Reported measurements

compound, source, core-level binding energy [eV]
"K2Ni(CN)4 (2p3/2, for Ni)", experimental, 855.4
"ZnO (film, O 1s, O-Zn component, C 1s at 284.6 eV, Zn-rich film grown in Ar and O2, for O)", experimental, 529.7
"Ni70Au30 (3p1/2,3/2 unresolved, for Ni)", experimental, 65.9
"InSb (3d5/2, for In)", experimental, 444.1
"Cu (2p3/2, for Cu)", experimental, 932
"Cu (3p1/2, for Cu)", experimental, 77
"Ga2O3 (1s, C 1s = 284.6 eV reference, for O)", experimental, 530.5
"Na2ZrF6 (1s, for Na)", experimental, 1071.3